Laboratory data

[experimental] MnFe0.5Cr1.5O4 (Fd-3m, spinel): Curie temperature = 240 K